[measured] ZnSe (film, acceptor, N acceptor concentration 0.776e17 cm-3, for N): defect level above the valence band = 106 meV
[measured] Ge (double acceptor, neutral, substitutional, for Zn): defect level above the valence band = 33 meV